## SrMoO4 (298 K)
Experimental results
formation enthalpy: -370.3 kcal/mol

## GaSb (298 K)
Experimental results
formation enthalpy: -9.9 kcal/mol

## BaI2(H2O) (298 K)
Experimental results
formation enthalpy: -219.7 kcal/mol

## UO3 (298 K)
Experimental results
formation enthalpy: -292 kcal/mol

## Th3P4 (298 K)
Experimental results
formation enthalpy: -273 kcal/mol

## NH4NO2 (solid, 298 K)
Experimental results
formation enthalpy: -61.5 kcal/mol

## MnAl4 (298 K)
Experimental results
formation enthalpy: -20.6 kcal/mol

## CaSiO3 (β, wollastonite, 298 K)
Experimental results
formation enthalpy: -378.6 kcal/mol

## MgF2
Experimental results
formation enthalpy: -261.5 kcal/mol

## Sr3P2 (298 K)
Experimental results
formation enthalpy: -160.03 kcal/mol

## HgSO4 (291 K)
Experimental results
formation enthalpy: -166.6 kcal/mol

## UN (average of fluorine and oxygen calorimetry values, 298 K)
Experimental results
formation enthalpy: -72.4 kcal/mol

## Cd3As2 (298 K)
Experimental results
formation enthalpy: -9.1 kcal/mol

## FeSe0.96 (α, 298 K)
Experimental results
formation enthalpy: -16 kcal/mol

## CrB2 (298 K)
Experimental results
formation enthalpy: -30 kcal/mol

## TlOH (298 K)
Experimental results
formation enthalpy: -57.1 kcal/mol

## SeCl4
Experimental results
formation enthalpy: -46.2 kcal/mol

## Fe(OH)2 (298 K)
Experimental results
formation enthalpy: -137 kcal/mol

## MnO2 (298 K)
Experimental results
formation enthalpy: -124.45 kcal/mol

## PbSiO3 (crystalline, 298 K)
Experimental results
formation enthalpy: -274.97 kcal/mol

## CaOCl2(H2O)1 (298 K)
Experimental results
formation enthalpy: -249.1 kcal/mol

## H2B4O7 (298 K)
Experimental results
formation enthalpy: -676.5 kcal/mol

## ZnSe
Experimental results
formation enthalpy: -39.9 kcal/mol

## PbO (yellow, 298 K)
Experimental results
formation enthalpy: -52.07 kcal/mol

## La(NO3)3(H2O)6 (298 K)
Experimental results
formation enthalpy: -732.23 kcal/mol

## Cu2Mg (298 K)
Experimental results
formation enthalpy: -8.4 kcal/mol

## SnS (298 K)
Experimental results
formation enthalpy: -25 kcal/mol

## Cs2O (anti-CdCl2 type, 298 K)
Experimental results
formation enthalpy: -82 kcal/mol

## CuCl (298 K)
Experimental results
formation enthalpy: -34.1 kcal/mol

## SnO
Experimental results
formation enthalpy: -70 kcal/mol

## V2O4 (α, 298 K)
Experimental results
formation enthalpy: -341.1 kcal/mol

## GeO2 (tetragonal, 298 K)
Experimental results
formation enthalpy: -138.7 kcal/mol